Reported measurements

formula & method & quadrupole splitting [mm/s] \\
\hline
Fe8(OH)16CO3 (green rust GR1, Fe(III) doublet D3, for Fe, 78 K) & experiment & 0.43 \\
CaFe3Si2O8(OH) (ilvaite, Fe2+-Fe3+ electron exchange at A sites, for Fe, 295 K) & experiment & 1.7 \\
AuI (liquid helium temperature, for Au) & experiment & 4.4 \\
Fe7Si8O22(OH)2 (grunerite, Fe2+ at M(4), for Fe, 298 K) & experiment & 1.6 \\
CaFe3Si2O8(OH) (ilvaite, Fe2+ at A site, for Fe, 295 K) & experiment & 2.1 \\
Y2Fe14B (4c site, for Fe, 298 K) & experiment & 0.13 \\
Lu2Fe14B (4c site, for Fe, 298 K) & experiment & 0.12 \\
Fe0.93O (wüstite, rock-salt type, Fe2+ site B, fit with two Fe2+ doublets and Fe3+ singlet, for Fe, 297 K) & experiment & 0.78 \\
EuCu2Si2 (given as eqQ of the 7/2 state, ambient pressure, for Eu, 300 K) & experiment & 0.55 \\
H4Fe(CN)6 (anhydrous, for Fe, 292 K) & experiment & 0.28 \\
LiFePO4 (Pnma, olivine, for Fe, 300 K) & experiment & 3 \\
MgFeSiO4 (Pnma, powder, olivine, Fe2+ at M1, annealed at 500 C, for Fe, 573 K) & experiment & 2.1 \\
MgFeBO4 (mean of a distribution, about 15% Mg/Fe site inversion, for Fe, 30 K) & experiment & 0.83 \\
OsO2 (186Os 137.16 keV line, as eQVzz/4, asymmetry taken as zero, for Os) & experiment & 1.9 \\
Pr2Fe14B (16k1 site, for Fe, 298 K) & experiment & 0.36 \\
Cu2GeTe3 (for Te, 130 K) & experiment & 5.8 \\